Reported measurements

[experimental] Se (trigonal, A1 mode): highest zone-centre phonon = 30 meV